| compound | unit cell, measured |
|---|---|
| C23.3GdCl3.1 (stage 3 graphite intercalation compound, c-axis identity period (layer repeat)) | c = 16.42 Å |
| Sr3(PO4)2 (rhombohedral, hexagonal axes) | a = 5.389 Å, c = 19.79 Å |
| Pu (δ', tI2, above 450 °C) | a = 3.326 Å, c = 4.463 Å |
| Ca4La6Si4P2O26 (apatite) | a = 9.62 Å, c = 7.07 Å |
| Sr3Mn2O6 (P4/mbm, Ruddlesden-Popper n=2) | a = 10.868 Å, c = 20.205 Å |
| Cu2S (II, high-chalcocite, hexagonal, 425 K) | a = 3.961 Å, c = 6.722 Å |
| NbBr5 (powder, orthorhombic) | b = 12.92 Å |
| KB5O8 (γ) | a = 11.59 Å, b = 17.8 Å, c = 12.99 Å |
| GdFe2 (degassed in ultrahigh vacuum at about 950 C) | a = 7.36 Å |
| KVF4 (orthorhombic, 298 K) | a = 7.596 Å, b = 7.738 Å, c = 12.28 Å |
| NaCaNi2F7 (Fd-3m, pyrochlore) | a = 10.29 Å |
| La2CuO4 (orthorhombic K2NiF4 type) | a = 5.406 Å, b = 5.37 Å, c = 13.15 Å |